The valence and conduction bands of NiAl2O4 are separated by approximately 3.34 eV.

CeFe2Al10 is known to have a band gap of approximately 0.06 eV.